{"formula": "Se", "source": "experimental", "heat of fusion [kJ/mol]": 5.858}